Experimental results

- YFe11TiN0.5 (I4/mmm, ThMn12 type, 8i site, for Fe): ordered moment (measured) 2.3 μB
- CeCu2Si2 (spin-density-wave A phase, for Ce): ordered moment (measured) 0.1 μB
- Nd2Co7B3 (P6/mmm, 2e site, for Nd, 2 K): ordered moment (measured) 1.6 μB
- URu2Si2 (I4/mmm, tetragonal I4/mmm, small antiferromagnetic moment in hidden-order phase, below about 17 K, for U): ordered moment (measured) 0.03 μB
- UN (Fm-3m, NaCl type, extrapolated to 0 K, for U): ordered moment (measured) 0.75 μB
- DyNi2B2C (staggered ordered moment, for Dy, in the basal plane): ordered moment (measured) 8.5 μB
- FePd3 (Pm-3m, Cu3Au type, for Pd, 300 K): ordered moment (measured) 0.51 μB
- UPdSn (P63mc, GaGeLi type, approximate value, for U): ordered moment (measured) 2 μB
- KFeCl3 (Pnma, for Fe, 4.2 K): ordered moment (measured) 4.1 μB
- Fe3P (I-4, Fe3P type, Fe(II) site, for Fe): ordered moment (measured) 1.8 μB
- Er (basal-plane component, cone helical phase, for Er, in the basal plane): ordered moment (measured) 4.3 μB
- Mn2Sb (P4/nmm, Cu2Sb type, Mn I site, for Mn): ordered moment (measured) 2.1 μB
- GaCMn3 (low-temperature collinear antiferromagnetic phase, for Mn, along [111]): ordered moment (measured) 1.8 μB
- CeOs2Al10 (for Ce): ordered moment (measured) 0.29 μB
- AlCMn3 (for Mn): ordered moment (measured) 1.2 μB
- FeNb3S6 (P6322, for Fe, 4.2 K): ordered moment (measured) 3.8 μB
- MnGeN2 (for Mn, 4.2 K): ordered moment (measured) 4.8 μB
- YNiO3 (P21/c, monoclinic perovskite, Ni2+ site of charge-disproportionated structure, for Ni): ordered moment (measured) 1.4 μB
- FeP (Pnma, Fe II site, for Fe, 4.2 K): ordered moment (measured) 0.37 μB
- Nd5Fe2B6 (Nd2 6c site, for Nd, 1.8 K): ordered moment (measured) 2.7 μB
- UC0.075N0.925 (Fm-3m, NaCl type, for U): ordered moment (measured) 0.54 μB
- NdBa2Cu3O6.1 (Cu1 site, for Cu, in the basal plane): ordered moment (measured) 0.04 μB
- Fe0.52Rh0.48 (Pm-3m, CsCl (B2), ferromagnetic state, for Rh): ordered moment (measured) 0.9 μB
- NdBa2Cu3O6.1 (CuO2-layer Cu, oxygen content approximate, for Cu): ordered moment (measured) 0.4 μB